[measured] MnO (Fm-3m, rocksalt (B1), X-ray density from unit cell): density = 5.365 g/cm³
[measured] BaMn2Fe(Si2O8)(OH) (ericssonite, monoclinic): density = 4.21 g/cm³